Values from experiment

As measured, LiB3O5 (at 589.3 nm, middle principal value) is found to have a refractive index of 1.6035.

As measured, Al2O3 (at 587.6 nm, ruby, ruby, 0.05 wt% Cr, in the basal plane, 295 K) is found to have a refractive index of 1.7682.

BaCl2 (Pnma, at 589 nm, orthorhombic C23, middle principal value) was studied experimentally, and its refractive index equals 1.736.

As measured, Al2SiO5 (at 589 nm, kyanite, single listed value) is found to have a refractive index of 1.72.

As measured, BaNi(CN)4(H2O)4 (at 589 nm, least principal value) is found to have a refractive index of 1.569.

C (Fd-3m, at 230 nm, diamond) was studied experimentally, and its refractive index equals 2.7.

As measured, HfO2 (film, at 250 nm, deposited at 250 C) is found to have a refractive index of 2.15.

ZrSiO4 (I41/amd, at 589 nm, zircon, along c) was studied experimentally, and its refractive index equals 1.98.

Na2S2O6(H2O)2 (Pnma, at 589 nm, greatest principal value) was studied experimentally, and its refractive index equals 1.5185.

Na2SiO3 (Cmc21, at 589 nm, orthorhombic, greatest principal value) was studied experimentally, and its refractive index equals 1.528.

As measured, CaF2 (Fm-3m, at 500 nm, fluorite) is found to have a refractive index of 1.436.

As measured, BeAl2O4 (alexandrite (chrysoberyl), Cr-doped, along a) is found to have a refractive index of 1.7367.

As measured, NiCe(NO3)6(H2O)8 (at 589 nm, greatest principal value) is found to have a refractive index of 1.603.

HIO3 (at 450 nm, α, middle principal value) was studied experimentally, and its refractive index equals 2.0184.

As measured, SiO2 (at 589 nm, quartz, in the basal plane) is found to have a refractive index of 1.5442.

As measured, MgF2 (film, approximate, visible range) is found to have a refractive index of 1.38.

As measured, NaAlO2 (Pna21, at 589 nm, orthorhombic, least principal value) is found to have a refractive index of 1.566.

Rb2Zn(SO4)2(H2O)6 (at 434 nm, monoclinic, least principal value) was studied experimentally, and its refractive index equals 1.4929.

Na2CO3(H2O)10 (at 589 nm, monoclinic) was studied experimentally, and its refractive index equals 1.425.

As measured, SrCO3 (at 589 nm, middle principal value, 298 K) is found to have a refractive index of 1.664.

As measured, Al2SiO5 (Pnnm, at 589 nm, andalusite, mean over optical directions) is found to have a refractive index of 1.638.

Mg3Mn3B2O10 (P21/m, at 589 nm, pinakiolite, greatest principal value) was studied experimentally, and its refractive index equals 2.065.

As measured, Hg0.795Cd0.205Te (at 20000 nm, 80 K) is found to have a refractive index of 3.68.

As measured, CaZrAl9O15(BO3) (at 589 nm, painite, least principal value) is found to have a refractive index of 1.781.

As measured, Ge (at 700 nm) is found to have a refractive index of 5.15.

As measured, Mg3.36Fe3.64Si8O22F2 (at 589 nm, cummingtonite, monoclinic, least principal value) is found to have a refractive index of 1.625.

Cu3(AsO4)2 (at 589 nm, least principal value) was studied experimentally, and its refractive index equals 1.885.

As measured, AlAsO4(H2O)2 (Pbca, at 589 nm, mansfieldite, second sample, biaxial positive, least principal value) is found to have a refractive index of 1.622.

As measured, AgI (at 589 nm) is found to have a refractive index of 2.21.

Si3N4 (at 589 nm, β, greatest principal value) was studied experimentally, and its refractive index equals 2.11.

K2(UO2)2(Si2O5)3(H2O)4 (Pnna, at 589 nm, weeksite, greatest principal value) was studied experimentally, and its refractive index equals 1.606.

LiB3O5 (at 400 nm, middle principal value) was studied experimentally, and its refractive index equals 1.6192.